Experimental results

compound & method & monoclinic angle β [°] \\
\hline
Cs0.8UO3Cl0.8 (monoclinic, non-stoichiometric, x about 0.8) & experiment & 105.34 \\
Tc8Br13(H2O)2 & experiment & 103.05 \\
(NH4)4P2O7 & experiment & 104.7 \\
Li12Zn2(GeO4)4 (powder, γII-Li3PO4 type) & experiment & 90.08 \\
Ca3Al6Si18O48(H2O)18 (epistilbite) & experiment & 124.54 \\
V0.99Re0.01O2 (powder, M1 (monoclinic, MoO2 type), 295 K) & experiment & 122.58 \\
Ir4Si5 (Rh4Si5 type) & experiment & 100.14 \\
Mg5(SiO4)2F2 (chondrodite, monoclinic) & experiment & 109.03 \\